Mn₃Ge is a metal (Eg = 0 eV). Take the forbidden gap of Ge₃Bi₂Te₆ to be approximately 0.24 eV.